As measured, Rh (fitted from about one third of Debye temperature up to it, resistivity) is found to have a Debye temperature of 370 K.

As measured, CuI is found to have a Debye temperature of 180 K.

Au (at T about half the Debye temperature, calorimetric) was studied experimentally, and its Debye temperature equals 185 K.

As measured, Mo (Im-3m, b.c.c., 298 K) is found to have a Debye temperature of 377 K.

Cu (fit where Cv is about half the Dulong-Petit value, calorimetric) was studied experimentally, and its Debye temperature equals 315 K.

As measured, Be (from heat capacity at T near half the Debye temperature, calorimetric) is found to have a Debye temperature of 940 K.

As measured, U (low-temperature limit) is found to have a Debye temperature of 222 K.

Ge (from low-temperature heat capacity, calorimetric) was studied experimentally, and its Debye temperature equals 370 K.

As measured, Cu (elastic) is found to have a Debye temperature of 347.3 K.

As measured, PbI2 (P-3m1, CdI2 type, Hill average from single-crystal constants, elastic, 298 K) is found to have a Debye temperature of 99.4 K.

As measured, Nd (fit at T near theta/2, calorimetric) is found to have a Debye temperature of 150 K.

As measured, Ti0.98Al0.02 (α, calorimetric) is found to have a Debye temperature of 403 K.

Al70Pd21.4Re8.6 (icosahedral quasicrystal, from T^3 coefficient, calorimetric) was studied experimentally, and its Debye temperature equals 378 K.

As measured, Nb3Ga (Pm-3n, A15, from data above Tc) is found to have a Debye temperature of 262 K.

Si (low-temperature limit, T to 0 K, calorimetric) was studied experimentally, and its Debye temperature equals 647 K.

As measured, Pb0.884Cd0.116Te (powder, from fit of thermal expansion V(T), diffraction) is found to have a Debye temperature of 130.1 K.